Table 3. Band gap of some solids
Material	$E_g$ (eV)
bismuth pyrotitanate	3.0
Ge₃Bi₂Te₆	0.24